Measured properties

CuBr by measurement -> melting point 486 °C